Reported measurements

formula, source, refractive index
"KFe2(PO4)2(OH)(H2O)2 (P21/c, at 589 nm, leucophosphite, middle principal value)", experimental, 1.721